[lab-measured] GdH3 (hexagonal (hcp metal sublattice), to fcc metal sublattice): transition pressure = 5 GPa
[lab-measured] CsMnO4 (between modifications I and II, 273 K): transition pressure = 1.5887 GPa
[lab-measured] NH4HSO4 (III, to phase IV, 450 K): transition pressure = 0.5541 GPa
[lab-measured] H2O (ice VI, to ice VII, increasing pressure, 300 K): transition pressure = 2.2 GPa
[lab-measured] ZrO2 (P21/c, monoclinic baddeleyite, to orthorhombic Pbca, 298 K): transition pressure = 3.5 GPa
[lab-measured] Fe (α (bcc), to ε (hcp), under shock loading): transition pressure = 13 GPa
[lab-measured] TaVO5 (Pnma, orthorhombic, to probably the monoclinic low-temperature phase): transition pressure = 0.2 GPa
[lab-measured] Sc2(WO4)3 (first structural transition, from the initial ambient phase, 298 K): transition pressure = 0.6 GPa
[lab-measured] V (Im-3m, bcc, to rhombohedral, He pressure medium): transition pressure = 63 GPa
[lab-measured] MnO (Fm-3m, rocksalt (B1), under shock loading, to high-pressure phase of undetermined structure): transition pressure = 90 GPa
[lab-measured] FeCO3 (Pmm2, siderite II, isostructural high-spin to low-spin transition, seen in decompression, approximate, 298 K): transition pressure = 60 GPa
[lab-measured] KBr: transition pressure = 1.8074 GPa
[lab-measured] Cs (tI4, Sn type, to oC16, 298 K): transition pressure = 10 GPa
[lab-measured] Mn2O3 (Ia-3, bixbyite, to perovskite type, P-1, 800 K): transition pressure = 18 GPa
[lab-measured] NaClO3 (I, to II, 293 K): transition pressure = 1.6 GPa
[lab-measured] P (Cmce, black, A17, to rhombohedral A7): transition pressure = 4.2 GPa